Values from experiment

Q: What volume thermal expansion coefficient has been measured for SiO2 (α-quartz, 298 K)?
A: 33 10⁻⁶/K.

Task: give the experimental result for Cu (800 K).
Answer: volume thermal expansion coefficient 60 10⁻⁶/K